## Si (Fd-3m, diamond, 300 K)
Experimental results
smallest direct gap: 3.4 eV

## BaZrO3 (cubic perovskite, Γ-Γ)
Experimental results
smallest direct gap: 5.3 eV

## Si (300 K)
Experimental results
smallest direct gap: 3.4 eV

## C (diamond, 298 K)
Experimental results
smallest direct gap: 7.4 eV

## Si (Fd-3m, diamond, approximate)
Experimental results
smallest direct gap: 3.4 eV

## TiO2 (I41/amd, film, anatase, sol-gel film, surface photovoltage)
Experimental results
smallest direct gap: 3.6 eV

## BaSnO3 (Pm-3m, cubic perovskite, approximate onset, flux-grown, undoped and La-doped, ellipsometry)
Experimental results
smallest direct gap: 3.5 eV

## C (Fd-3m, diamond, natural diamond, onset of direct absorption, optical absorption)
Experimental results
smallest direct gap: 7.1 eV

## GaP (F-43m, zinc blende, Γ15v-Γ1c transition, 300 K)
Experimental results
smallest direct gap: 2.8 eV

## C (diamond, E0' transition)
Experimental results
smallest direct gap: 7.3 eV

## Si (at zone centre, 298 K)
Experimental results
smallest direct gap: 3.5 eV

## Pb0.9Mn0.1Te (Fm-3m, NaCl type, p-type, optical, 120 K)
Experimental results
smallest direct gap: 0.5 eV

## In2Se3 (β, optical absorption, in the basal plane, 300 K)
Experimental results
smallest direct gap: 1.2 eV

## ZnGeP2 (I-42d, chalcopyrite, 298 K)
Experimental results
smallest direct gap: 2.4 eV

## B (amorphous, film, from spectral dependence of imaginary permittivity, optical constants)
Experimental results
smallest direct gap: 1.4 eV

## Sb2Se3 (Pnma)
Experimental results
smallest direct gap: 1.2 eV

## CdIn2Te4
Experimental results
smallest direct gap: 1.2 eV

## CaSe (Fm-3m, NaCl structure, at X, 2 K)
Experimental results
smallest direct gap: 4.9 eV

## As2S3 (orpiment, light polarised E parallel to a, optical absorption, along a)
Experimental results
smallest direct gap: 2.8 eV

## ZnGeP2 (thermoreflectance, 120 K)
Experimental results
smallest direct gap: 2.5 eV